Experiment gives BiO0.09F2.82 (for F) an activation energy of ionic conduction of 0.39 eV. Experiment gives AgCl (interstitial contribution, for Ag, 433 to 653 K) an activation energy of ionic conduction of 0.78 eV. Experiments find that AgI (β, along a, 363 to 418 K) has an activation energy of ionic conduction of 0.93 eV. Experiments find that Y0.20Mo0.05Er0.05Bi0.70O1.575 (Fm-3m, ceramic, cubic fluorite, high-temperature range, for O, 923 to 1073 K) has an activation energy of ionic conduction of 0.349 eV. Experiment gives PbI2 (483 to 543 K) an activation energy of ionic conduction of 1.3 eV. Experiment gives La0.8Sr0.2Ga0.9Mg0.1O2.85 (ceramic, for O) an activation energy of ionic conduction of 0.95 eV. Experiments find that AgI (β, for Ag, 398 to 417 K) has an activation energy of ionic conduction of 0.83 eV. Experiments find that Ba2In2O5 (ceramic, for O) has an activation energy of ionic conduction of 0.75 eV.